Values from experiment

Measurements on Pb(Zr0.384Ti0.416Zn0.02613Ni0.00653Li0.0105Mn0.02Nb0.12315Sb0.01368)O3 (ceramic, sintered 1200 C) yield a piezoelectric coefficient d33 of 330 pC/N. By experiment, one obtains for (Pb(Mg0.3333Nb0.6667)O3)0.67(PbTiO3)0.33 (domain-engineered, 298 K) a piezoelectric coefficient d33 of 2820 pC/N. Measurements on (Pb(Mg0.3333Nb0.6667)O3)0.70(PbTiO3)0.30 (ceramic, randomly oriented ceramic) yield a piezoelectric coefficient d33 of 450 pC/N. Measurements on K0.25Na0.75NbO3 (pseudocubic (110)-oriented crystal, along [110]) yield a piezoelectric coefficient d33 of 70 pC/N. By experiment, one obtains for BaTiO3 (ceramic, approximate typical value, 298 K) a piezoelectric coefficient d33 of 160 pC/N. By experiment, one obtains for Sr0.6Ca0.4Bi4Ti4O15 (ceramic, Fe2O3 added, before 500 °C exposure, 298 K) a piezoelectric coefficient d33 of 8 pC/N. Measurements on Pb(Zn0.3333Nb0.6667)O3 (effective coefficient for the cut, along [001]) yield a piezoelectric coefficient d33 of 1100 pC/N.